composition, source, Vickers hardness [kgf/mm²]
Mo0.952Pt0.048 (77 K), experimental, 830
"CaF2 (Fm-3m, fluorite)", experimental, 140
"TiN (film, reactively sputtered, 0 V substrate bias, 50 gf load, 298 K)", experimental, 1440
"VC (HV1, typical mean value)", experimental, 2800
"Ce (polycrystal, approximate, evaluated value, 298 K)", experimental, 25
"NH4H2PO4 (I-42d, KDP structure, along a)", experimental, 89
"K2Cu3FeS4 (murunskite, tetragonal, average, natural mineral)", experimental, 109.4
Mo2C (hexagonal close-packed metal lattice), experimental, 1480
"Ba8Ag5Si41 (Pm-3n, clathrate-I)", experimental, 770
Ni (99.95% Ni+Co), experimental, 60
"TiC (Fm-3m, NaCl type, load 2 kgf)", experimental, 2800
ThC (rock salt), experimental, 1000
Pt0.909Rh0.091 (annealed), experimental, 60
ZrB2 (VHN50), experimental, 2300
"Ti0.5Nb0.5 (polycrystal, β, annealed 800 °C, water quenched)", experimental, 147
"Zn (hcp, annealed)", experimental, 35
B4C, experimental, 3850
KCl, experimental, 14
"W (polycrystal, 200 g load, electron beam melted)", experimental, 386
Au (fcc), experimental, 25
"FeS2 (pyrite, natural mineral, mean of reported values)", experimental, 1377
"Si3N4 (ceramic, hot isostatic pressed, load 500 g)", experimental, 1530
Al30Co6Cr35Fe6Mn18Ni5 (nominal composition), experimental, 605
"Ir (Fm-3m, fcc)", experimental, 220
"Gd ((0001) face, basal plane)", experimental, 69
Au0.6Pt0.4 (single-phase solid solution), experimental, 220
"NbMoTa (Im-3m, polycrystal, bcc, laser cladding deposited)", experimental, 459
"Mg2Si (Fm-3m, antifluorite, microhardness)", experimental, 460
MgZn (423 K), experimental, 124
"W (99.5 wt% W, sintered, hot swaged and annealed)", experimental, 360
"Ti5Si3 (hexagonal, HV 0.1)", experimental, 986
"Ag (powder, microhardness of powder particles, 10 um indent diagonal, load-dependent)", experimental, 58